Reported measurements

Sr2RuO4 by measurement -> unit cell a = 3.87 Å, c = 12.74 Å
Cr (Im-3m, bcc, 298 K) by measurement -> unit cell a = 2.87 Å